In the laboratory, Fe (273 to 673 K) shows a linear thermal expansion coefficient of 13.7 10⁻⁶/K.
In the laboratory, NaF (Fm-3m, NaCl type, mean coefficient on heating, labelled alpha-1000) shows a linear thermal expansion coefficient of 45 10⁻⁶/K.
According to lab measurements, LiF (315.8 K) has a linear thermal expansion coefficient of 34.72 10⁻⁶/K.
In the laboratory, MgSiO3 (enstatite, 573 to 973 K) shows a linear thermal expansion coefficient of 12 10⁻⁶/K.
In the laboratory, ZrSi2 (Cmcm, C49, ZrSi2 type) shows a linear thermal expansion coefficient of 8.6 10⁻⁶/K.
In the laboratory, LaNbO4 (I41/a, tetragonal scheelite-type, average above the monoclinic-tetragonal transition) shows a linear thermal expansion coefficient of 8.4 10⁻⁶/K.
In the laboratory, Cr (body centered cubic, 298 K) shows a linear thermal expansion coefficient of 6.49 10⁻⁶/K.
In the laboratory, Cu (polycrystal, oxygen-free high-conductivity copper) shows a linear thermal expansion coefficient of 16.7 10⁻⁶/K.